Laboratory data

| compound | superconducting temperature [K], measured |
|---|---|
| Ti3Ir | 4.6 |
| HgBa2CaCu2O6 (P4/mmm, nominal oxygen content) | 127 |
| YBa2Cu3O7 (orthorhombic, maximum reported Tc) | 92 |
| ZrRu2 (P63/mmc, C-14) | 1.8 |
| SrTiO3 (superconducting sample) | 0.33 |
| Ti (P63/mmc, α) | 0.45 |
| YBa2Cu3O7 (oxygen content close to 7) | 91 |
| Mo54Ru36B10 (amorphous) | 7.1 |
| Nb77.9Sn11.1Al5.5Ge5.5 (Pm-3n, Cr3Si type) | 13 |
| Zr0.2Nb0.8 (bcc, approximate composition, highest of Zr-Nb binaries) | 10.9 |
| KC8 (stage 1, prepared from grafoil) | 0.125 |
| W3Re (Pm-3n, film, A15, highest reported, composition may deviate from 3:1) | 11 |